{"formula": "GaN (film, hexagonal, band-to-band emission peak, cathodoluminescence, 5.7 K)", "source": "measured", "band gap [eV]": 3.49}
{"formula": "CdGeAs2", "source": "measured", "band gap [eV]": 0.57}